Laboratory data

In the laboratory, Eu2O3 (monoclinic, theoretical density) shows a density of 7.95 g/cm³.
According to lab measurements, SiO2 (quartz, rose quartz variety) has a density of 2.65 g/cm³.